Values from experiment

[experimental] ZrO2 (film, tetragonal, 5 nm layers in Al2O3 nanolaminate, Al2O3 absorption subtracted, optical transmission and reflection): smallest direct gap = 5.87 eV
[experimental] ZnSiP2 (I-42d, electroreflectance, 300 K): smallest direct gap = 2.96 eV
[experimental] AlSb (F-43m, zincblende, at zone centre, extrapolated to 0 K, 0 K): smallest direct gap = 2.39 eV
[experimental] GaP (F-43m, zincblende): smallest direct gap = 2.73 eV
[experimental] CdSiP2 (I-42d, chalcopyrite, thermoreflectance, 90 K): smallest direct gap = 2.71 eV
[experimental] GaP (zinc-blende, Γ1-Γ8, 0 K): smallest direct gap = 2.88 eV
[experimental] MoSe2 (A exciton transition energy, exciton binding not added, 300 K): smallest direct gap = 1.57 eV
[experimental] GaP (0 K): smallest direct gap = 2.88 eV